Laboratory data

As measured, PbCuAsS3 (seligmannite, specific gravity of analysed natural crystal, minor Sb, Zn, Ag, Fe) is found to have a density of 5.44 g/cm³.
Mg (specific gravity 60/60 F, 289 K) was studied experimentally, and its density equals 1.74 g/cm³.
As measured, CsH5(AsO4)2 (P21/c, calculated from X-ray cell) is found to have a density of 3.235 g/cm³.
Ca3Fe2(SiO4)3 (andradite, approximate, natural mineral) was studied experimentally, and its density equals 3.85 g/cm³.
As measured, NaBr(H2O)2 (P21/c, monoclinic) is found to have a density of 2.176 g/cm³.
As measured, AlP (F-43m, sphalerite) is found to have a density of 2.36 g/cm³.
As measured, C (film, sputtered at 6 mtorr Ar, 0.11 um thick) is found to have a density of 2.1 g/cm³.
As measured, In0.90Sb0.90Zn0.10S0.10 (F-43m, powder, sphalerite, calculated from lattice parameter, 293 K) is found to have a density of 5.514 g/cm³.
As measured, Dy (hexagonal) is found to have a density of 8.559 g/cm³.
Te (298 K) was studied experimentally, and its density equals 6.245 g/cm³.
As measured, Li3Sb (P63/mmc, α, Na3As type, high-temperature modification) is found to have a density of 2.96 g/cm³.
Ag1.1Hg0.9 (P63/mmc, schachnerite, calculated from X-ray cell) was studied experimentally, and its density equals 13.52 g/cm³.
Mn0.25Ti0.66O (Fd-3m, spinel type, pycnometric, includes lattice vacancies) was studied experimentally, and its density equals 4.72 g/cm³.
As measured, Ca3Fe2Si3O12 (andradite, garnet, 96 mol% andradite, 298 K) is found to have a density of 3.836 g/cm³.
As measured, Nd3O4Br (powder, X-ray density) is found to have a density of 6.21 g/cm³.
Fe0.93O (Fm-3m, rock salt) was studied experimentally, and its density equals 5.7 g/cm³.
Al2O3 (theoretical (full) density) was studied experimentally, and its density equals 4 g/cm³.
As measured, RhAsTe (pyrite-type derivative, 298 K) is found to have a density of 8.66 g/cm³.
As measured, BeO (bromellite) is found to have a density of 3.025 g/cm³.
Sn (white, tetragonal) was studied experimentally, and its density equals 7.28 g/cm³.
As measured, Ca3Al2(SiO4)3 (grossularite (garnet)) is found to have a density of 3.53 g/cm³.
As measured, S (octahedral) is found to have a density of 2.07 g/cm³.
As measured, Po (Pm-3m, simple cubic) is found to have a density of 9.2 g/cm³.
As measured, NaAlSi2O6(H2O) (analcime, printed as specific gravity) is found to have a density of 2.26 g/cm³.
NiBr2 (hexagonal, 298 K) was studied experimentally, and its density equals 5.1 g/cm³.
As measured, Tl2GeS3 (triclinic, directly measured density) is found to have a density of 5.83 g/cm³.
Cu2S (chalcocite) was studied experimentally, and its density equals 5.8 g/cm³.
Cu2ZnSiS4 (orthorhombic wurtz-stannite, observed) was studied experimentally, and its density equals 3.94 g/cm³.
As measured, Si3N4 (ceramic, hot isostatically pressed) is found to have a density of 3.17 g/cm³.
Cu (cubic) was studied experimentally, and its density equals 8.96 g/cm³.
Kr (Fm-3m, fcc) was studied experimentally, and its density equals 3 g/cm³.
As measured, Ba0.6Sr0.4TiO3 (powder, cubic, X-ray density) is found to have a density of 5.691 g/cm³.